{"formula": "Ho4(Si3O10)(SiO4) (triclinic, triclinic, alpha 94.07, beta 89.97, gamma 91.66 deg)", "source": "measured", "unit cell": "a = 6.664 Å, b = 6.674 Å, c = 12.11 Å"}
{"formula": "Pr6Ge3S14 (hexagonal, Dy6Ge2.5S14 type)", "source": "measured", "unit cell": "a = 10.19 Å, c = 5.76 Å"}
{"formula": "Li2HfF6 (P-31m, Li2ZrF6 type)", "source": "measured", "unit cell": "a = 4.969 Å, c = 4.637 Å"}
{"formula": "KAl(SO4)2 (hexagonal)", "source": "measured", "unit cell": "a = 4.719 Å, c = 7.976 Å"}
{"formula": "Sn20Ga4P20I8 (clathrate-I)", "source": "measured", "unit cell": "a = 10.949 Å"}
{"formula": "Ta3ZnAl2C (Fd-3m, eta (filled Ti2Ni type))", "source": "measured", "unit cell": "a = 11.63 Å"}
{"formula": "InCrO3", "source": "measured", "unit cell": "a = 5.17 Å, b = 5.355 Å, c = 7.543 Å"}
{"formula": "RbBr (fcc, extrapolated from room temperature to static limit, zero-point motion removed, 0 K)", "source": "measured", "unit cell": "a = 6.78 Å"}
{"formula": "LiBH4 (orthorhombic)", "source": "measured", "unit cell": "a = 6.82 Å, b = 4.44 Å, c = 7.18 Å"}
{"formula": "Tb3Ni6Ga2 (Im-3m, Ce3Ni6Si2 type)", "source": "measured", "unit cell": "a = 8.894 Å"}
{"formula": "PbCo(BP2O8(OH)) (triclinic)", "source": "measured", "unit cell": "a = 5.221 Å, b = 7.847 Å, c = 8.342 Å"}
{"formula": "KNbF6 (P-4c2, tetragonal)", "source": "measured", "unit cell": "a = 5.18 Å, c = 10.05 Å"}
{"formula": "AuCd (β', B19, phase below about 60 °C)", "source": "measured", "unit cell": "a = 3.15 Å, b = 4.85 Å, c = 4.75 Å"}
{"formula": "NiAl2O4 (Fd-3m, spinel)", "source": "measured", "unit cell": "a = 8.045 Å"}
{"formula": "Al2O3 (R-3c, α, 900 K)", "source": "measured", "unit cell": "a = 4.785 Å, c = 13.052 Å"}
{"formula": "SnS2 (P63mc, berndtite-4H)", "source": "measured", "unit cell": "a = 3.65 Å, c = 11.8 Å"}
{"formula": "K42Al42Si76O236(H2O)107 (powder, zeolite W, cubic, hydrated, cell dimensions uncertain)", "source": "measured", "unit cell": "a = 20.1 Å"}
{"formula": "BiFeO3 (powder, 10 h milled and sintered, in multiphase mixture)", "source": "measured", "unit cell": "a = 5.577 Å, c = 13.864 Å"}
{"formula": "Th (fcc)", "source": "measured", "unit cell": "a = 5.08 Å"}
{"formula": "Cu2GeS3 (β, cubic)", "source": "measured", "unit cell": "a = 5.317 Å"}
{"formula": "MoSe2", "source": "measured", "unit cell": "a = 3.287 Å, c = 12.925 Å"}
{"formula": "PtFe (P4/mmm, tetraferroplatinum)", "source": "measured", "unit cell": "a = 3.84 Å, c = 3.72 Å"}
{"formula": "Ti0.94Sn0.06 (P63/mmc, αTi, cph (Mg type))", "source": "measured", "unit cell": "a = 2.955 Å, c = 4.731 Å"}
{"formula": "Sc(H2O)2(BP2O8)(H2O) (hexagonal)", "source": "measured", "unit cell": "a = 9.576 Å"}
{"formula": "LuAuSn (F-43m, MgAgAs type)", "source": "measured", "unit cell": "a = 6.565 Å"}
{"formula": "ZrO2 (tetragonal, four-formula-unit distorted fluorite cell)", "source": "measured", "unit cell": "a = 5.07 Å, c = 5.16 Å"}
{"formula": "Mn1.8Zn0.8Sn0.4O4 (I41/amd, hausmannite type, quenched from 1100 C)", "source": "measured", "unit cell": "c = 9.067 Å"}
{"formula": "BaV2(HPO4)4(H2O)", "source": "measured", "unit cell": "a = 9.441 Å, b = 7.913 Å, c = 9.521 Å"}
{"formula": "Y0.28Th0.72B6 (cubic)", "source": "measured", "unit cell": "a = 4.106 Å"}
{"formula": "Sc2PbS4 (orthorhombic)", "source": "measured", "unit cell": "a = 11.642 Å, b = 3.757 Å, c = 13.711 Å"}
{"formula": "UB2 (P6/mmm, AlB2 type)", "source": "measured", "unit cell": "a = 3.13 Å, c = 3.99 Å"}
{"formula": "FeCr2Se4 (monoclinic, NiAs-related)", "source": "measured", "unit cell": "b = 3.601 Å"}